formula & method & unit cell \\
\hline
SmBa2Cu3O7 (film, oxygen content 7-delta) & experiment & a = 3.846 Å, b = 3.903 Å, c = 11.727 Å \\
Ni3S4 (cubic) & experiment & a = 9.476 Å \\
Ga2Sr (P6/mmm, AlB2 type) & experiment & c = 4.736 Å \\
(PbSe)1.14(NbSe2)3 (powder, monoclinic misfit layer, NbSe2 sublattice) & experiment & a = 5.986 Å, b = 3.441 Å, c = 25.086 Å \\
Co2.33Sb0.67O4 (Fd-3m, spinel) & experiment & a = 8.54 Å \\
LuRu3B2 (P6/mmm, hexagonal CeCo3B2 type) & experiment & c = 3.016 Å \\
SiC (R3m, 15R, 300 K) & experiment & a = 3.072 Å, c = 37.7 Å \\
K2SrCo(NO2)6 & experiment & a = 10.23 Å \\
LaB6 (polycrystal) & experiment & a = 4.156 Å \\
V19Ni11 (P42/mnm, D8b) & experiment & a = 8.97 Å, c = 4.64 Å \\
Er3Ni7B2 (P63/mmc, 298 K) & experiment & a = 5.045 Å \\
YBa2Cu2.9Ni0.1O6.93 (ceramic, annealed 800 C in N2, then reoxygenated) & experiment & a = 3.821 Å, b = 3.884 Å, c = 11.678 Å \\
UO2F (powder, monoclinic subcell, true c is 8 times) & experiment & c = 4.01 Å \\
TmNi4Au (F-43m, powder, MgSnCu4 type) & experiment & a = 6.967 Å \\
K10InNbAs6 (monoclinic) & experiment & a = 9.107 Å, b = 8.288 Å, c = 15.139 Å \\
MnNb2O6 (columbite) & experiment & c = 5.075 Å \\
Mg0.9Al0.2Si0.9O3 (perovskite) & experiment & b = 4.94 Å \\
La2S3 (I41/acd, β) & experiment & c = 20.64 Å \\
Ca5(NH4)2(P2O7)3(H2O)6 (hexagonal) & experiment & a = 11.88 Å, c = 9.83 Å \\
Cu2CoSiS4 (I-42m, stannite, 300 K) & experiment & a = 5.27 Å, c = 10.327 Å \\
Ga(H2O)6(NO3)3(H2O)3 (monoclinic) & experiment & a = 13.961 Å, b = 9.65 Å, c = 10.974 Å \\
Mg2(B6O7(OH)6)2(H2O)9 (mcallisterite) & experiment & a = 11.546 Å, c = 35.562 Å \\
Zn2In2S5 (R3m, IIIa, 300 K) & experiment & a = 3.85 Å, c = 46.27 Å \\
ScAgSe2 (orthorhombic) & experiment & a = 4.25 Å, b = 6.732 Å, c = 13.52 Å \\
LiNi0.85Co0.15O2 (R-3m, powder, α-NaFeO2 type, small impurity peaks, Li/Ni site mixing) & experiment & a = 2.882 Å, c = 14.219 Å \\
CuFe2S3 (cubanite, orthorhombic, Pcmn setting) & experiment & a = 6.46 Å, b = 11.12 Å, c = 6.23 Å \\
CsPbI3 (orthorhombic perovskite) & experiment & a = 8.85 Å \\
Al70.8Ni20Co9.2 (decagonal quasicrystal, basic Ni-rich, rounded period along tenfold axis, along c) & experiment & c = 4 Å \\
K2PtCl6 (powder, cubic) & experiment & a = 9.73 Å \\
TiO2 (brookite) & experiment & a = 5.45 Å, b = 9.18 Å, c = 5.15 Å \\
CuYbPbS3 (orthorhombic) & experiment & a = 3.911 Å, b = 12.956 Å, c = 10.064 Å \\
KUO3 (Pm-3m, perovskite) & experiment & a = 4.29 Å \\